Researchers measured Al2O3 (mean over range, 273 to 1273 K) and found that its linear thermal expansion coefficient is 8.8 10⁻⁶/K.
Researchers measured Fe (electrolytic iron, 298 to 373 K) and found that its linear thermal expansion coefficient is 12 10⁻⁶/K.
When TaC (ceramic, 298 to 773 K) is measured, the linear thermal expansion coefficient is 6.1 10⁻⁶/K.
When Mn (β, 100 K) is measured, the linear thermal expansion coefficient is 14.8 10⁻⁶/K.
Researchers measured Fe (Im-3m, bcc (α), 293 to 1184 K) and found that its linear thermal expansion coefficient is 15.3 10⁻⁶/K.
When LiH (Fm-3m, NaCl type, true coefficient, 293 K) is measured, the linear thermal expansion coefficient is 35.2 10⁻⁶/K.
When Cr (electrodeposited, 293 to 473 K) is measured, the linear thermal expansion coefficient is 7.4 10⁻⁶/K.
When YAlO3 (perovskite, along c) is measured, the linear thermal expansion coefficient is 9.5 10⁻⁶/K.
Researchers measured CaCO3 (R-3c, calcite, mean up to 100 C, in the basal plane) and found that its linear thermal expansion coefficient is -5.2 10⁻⁶/K.
When Os (along c, 400 K) is measured, the linear thermal expansion coefficient is 6.17 10⁻⁶/K.
Researchers measured Al2O3 (ceramic, 85-99.9% Al2O3 ceramics, 300 to 600 K) and found that its linear thermal expansion coefficient is 8 10⁻⁶/K.
When Mg (P63/mmc, hcp) is measured, the linear thermal expansion coefficient is 24.5 10⁻⁶/K.
When LaSn3 (293 K) is measured, the linear thermal expansion coefficient is 18.8 10⁻⁶/K.
Researchers measured Ti (523 K) and found that its linear thermal expansion coefficient is 8.83 10⁻⁶/K.
When Re (293 to 373 K) is measured, the linear thermal expansion coefficient is 6.6 10⁻⁶/K.
Researchers measured SiC (CVD material, 298 K) and found that its linear thermal expansion coefficient is 2.4 10⁻⁶/K.